Laboratory data

In the laboratory, KAl3Si3O10(OH)2 (muscovite, natural mineral) shows a shear modulus of 32.3 GPa.

According to lab measurements, ZnO (polycrystal, 298 K) has a shear modulus of 46 GPa.

According to lab measurements, Pt (average of experimental values, 298 K) has a shear modulus of 54.88 GPa.

According to lab measurements, Ni (average value, isotropic, 298 K) has a shear modulus of 71 GPa.

In the laboratory, Ni (Fm-3m, polycrystal, fcc, 298 K) shows a shear modulus of 82 GPa.

According to lab measurements, Ti (polycrystal, annealed) has a shear modulus of 44.8 GPa.

According to lab measurements, Pb (Voigt average from single-crystal elastic constants) has a shear modulus of 10.1 GPa.

In the laboratory, CdF2 shows a shear modulus of 33 GPa.

In the laboratory, Zr0.88Y0.24O2.12 (Fm-3m, cubic, typically 12% yttria) shows a shear modulus of 88.6 GPa.

In the laboratory, Ti3SiC2 (approximate value) shows a shear modulus of 133 GPa.

In the laboratory, Ca (Fm-3m, fcc (A1)) shows a shear modulus of 7.85 GPa.

According to lab measurements, Pr has a shear modulus of 13.53 GPa.